Values from experiment

composition	pressure derivative of the bulk modulus (experimental)
Pt (isothermal, from equation-of-state fit, 300 K)	5
GeO2 (quartz structure)	2.2
HgS (powder, cinnabar)	11
AlN (P63mc, wurtzite)	5.2
Bi (isothermal, 298 K)	4.1
NaCl (302 K)	4.9
Ni (Rydberg-Vinet fit, updated ruby pressure scale, 300 K)	5.3
MgO	4.1
Ta (isothermal, 298 K)	3.8
Gd	4.3
Si (from measured third-order elastic constants, Lagrangian, 298 K)	4.1
Sn	2.3
NiFe2O4	4.4
Mg(OH)2 (isothermal)	6.7
Ar (solid, 77 K)	8.4
CsBr (77 K)	4.8